Some typical values of the band gap are 0 eV for Rh3Te4 and 0.1 eV for CeRu4As12.